NbS2Cl2 is characterized by a forbidden gap of about 1.89 eV.

What is the forbidden gap of copper tantalum sulfide (Cu3TaS4)? It is 2.75 eV.

$E_g$(CdTm2S4) = 2.4 eV.

How wide is the forbidden gap in Sr2SnS5? It's 2.38 eV.

The conduction band of Cu2MgSiS4 lies about 3.2 eV above its valence band.

Vanadium tetrasulphide (VS4)'s forbidden gap is 1.0 eV.